Laboratory data

Pd (3p1/2, for Pd) by measurement -> core-level binding energy 559 eV